## NaAl11O17 (β-alumina, for Na)
Measured results
activation energy of ionic conduction: 0.141 eV

## La0.95Tb0.05NbO4 (C2/c, ceramic, monoclinic fergusonite, total conductivity (grain plus grain boundary), wet air, below 500 C, from ln(sigma T), for H)
Measured results
activation energy of ionic conduction: 1.02 eV

## BaCl2 (powder, 583 to 1033 K)
Measured results
activation energy of ionic conduction: 0.43 eV

## SiO2 (amorphous, film, from ion drift mobility, dry-oxygen-grown oxide on Si, for Na, 301 to 433 K)
Measured results
activation energy of ionic conduction: 0.63 eV

## Li10GeP2S12 (for Li)
Measured results
activation energy of ionic conduction: 0.25 eV

## Ag2S (polycrystal, α, ionic part, from conductivity times T, for Ag, 453 to 573 K)
Measured results
activation energy of ionic conduction: 0.11 eV

## Li3Fe2(PO4)3 (ceramic, monoclinic β-Fe2(SO4)3 type, grain dc conduction, combustion synthesis with CA:EG, for Li)
Measured results
activation energy of ionic conduction: 0.88 eV

## HTiTaO5 (for H)
Measured results
activation energy of ionic conduction: 0.15 eV